Measurements on CeIrSi3 (I4mm, BaNiSn3 type) yield a Néel temperature of 5 K.
By experiment, one obtains for DyPdSn (Pnma, TiNiSi type) a Néel temperature of 11.4 K.
By experiment, one obtains for CeAl2 (Fd-3m, cubic Laves, incommensurate sinusoidally modulated) a Néel temperature of 3.8 K.
By experiment, one obtains for LiFePO4 (Pnma, olivine) a Néel temperature of 50 K.
Measurements on Nd0.5Sr0.5MnO3 (transition from ferromagnetic metal to charge-ordered CE-type antiferromagnet) yield a Néel temperature of 150 K.
By experiment, one obtains for CrTe0.25Sb0.75 a Néel temperature of 500 K.
By experiment, one obtains for CsMnCl3(H2O)2 a Néel temperature of 4.8925 K.
By experiment, one obtains for RbMnF4(H2O) a Néel temperature of 8.5 K.